Measured properties

Experiment gives CaAl2Si6O16(H2O)4 (Pc, yugawaralite) a density of 2.2 g/cm³. Experiment gives Cu2O a density of 6.2 g/cm³. Experiments find that Ca(UO2)2Si2O7(H2O)6 (P21, uranophane, calculated from X-ray cell) has a density of 3.9 g/cm³. Experiment gives NpBr3 (Cmcm, β, PuBr3 type) a density of 6.6 g/cm³. Experiment gives K2SnF6(H2O) (monoclinic) a density of 3.1 g/cm³. Experiment gives Ca2Al2SiO7 (gehlenite, tetragonal) a density of 3 g/cm³. Experiments find that CaF2 (Mn-doped, thermoluminescent dosimeter material, solid) has a density of 3.2 g/cm³. Experiment gives PbCuAl2(SO4)2(OH)6 (osarizawaite) a density of 4 g/cm³. Experiment gives SiO2 (α-quartz, 293 K) a density of 2.6 g/cm³. Experiments find that Tl2S (carlinite) has a density of 8.1 g/cm³. Experiments find that TlF (α) has a density of 8.4 g/cm³. Experiments find that NaNO3 (298 K) has a density of 2.3 g/cm³.